| Crystal | Band gap (eV) |
|---|---|
| praseodymium monosilicide (PrSi) | 0 |
| Lu2Fe3Si5 | 0 |